Rh (99% purity, 1273 K) by measurement -> Vickers hardness 52 kgf/mm²
Pt (99.99% pure, vacuum annealed 3 h at 1300 C, 1273 K) by measurement -> Vickers hardness 17 kgf/mm²